Values from experiment

TiCl4 (SnBr4 type) by measurement -> melting point -23 °C
Ta (bcc) by measurement -> melting point 3010 °C
Na3VCl6 by measurement -> melting point 555 °C
BCl3(SCl4) by measurement -> melting point -23 °C